MgSiP2
Energy gap: 2.03 eV

CrSi2
Energy gap: 0.35 eV

LaNiSi
Energy gap: 0 eV

UNi2Si2
Energy gap: 0 eV